Experimental results

As measured, CdO (Fm-3m, rocksalt, direct optical gap) is found to have a smallest direct gap of 2.35 eV. GaP (lower component of spin-orbit split pair, derivative reflectivity) was studied experimentally, and its smallest direct gap equals 2.89 eV. GaP (4.2 K) was studied experimentally, and its smallest direct gap equals 2.89 eV. CdSiP2 (reflectance spectra, 300 K) was studied experimentally, and its smallest direct gap equals 2.71 eV.